Experimental results

| formula | transition pressure [GPa], measured |
|---|---|
| CsI (to metallic state) | 110 |
| V (bcc, to rhombohedral, under shock compression) | 60.5 |
| TiO2 (P42/mnm, rutile, to high-pressure phase, under shock loading, single shot, along [001]) | 33.5 |
| Fe (Im-3m, α (bcc), to ε-Fe (hcp), 298 K) | 11 |
| PbS (to unspecified high-pressure polymorph) | 2.4517 |
| NaCl (Fm-3m, NaCl type, to CsCl type) | 30 |
| H2O (ice VI, to ice VII, at triple point with liquid, 355.15 K) | 2.216 |
| BaTe (Fm-3m, NaCl type, to CsCl type) | 4.8 |
| V (Im-3m, bcc, to rhombohedral, He pressure medium) | 63 |
| Tm (P63/mmc, hP4-La, to hR24-Pr type, 298 K) | 61 |
| ZnO (P63mc, wurtzite, to rocksalt, approximate, 300 K) | 9 |
| H2O (ice, ice to symmetric hydrogen-bond structure) | 60 |
| K (to K-IV (oP8), 300 K) | 54 |
| Dy (P63/mmc, hP4-La type, to hR24-Pr type, 298 K) | 42 |
| BiMnO3 (Pnma, orthorhombic Pnma, to orthorhombic Imma, approximate, 298 K) | 20 |
| Nd (hP3, to mS4) | 75 |
| CdAl2Se4 (I-4, defect chalcopyrite, to disordered NaCl-type structure, from vanishing of Raman spectrum) | 9.6 |
| GaAs (pressure calibration fixed point) | 18.3 |
| C (graphite, onset, to metastable superhard sp3-bearing phase (not diamond)) | 14 |
| PbF2 (Fm-3m, β (cubic fluorite type), to α orthorhombic cotunnite type, approximate) | 0.4 |